composition	thermal conductivity (measured) [W/(cm K)]
Al (polycrystal, annealed, EC grade (1350) commercial-purity aluminium)	2.34
Al2O3 (ceramic, semi-sintered, 3-7% porosity, 1673 K)	0.05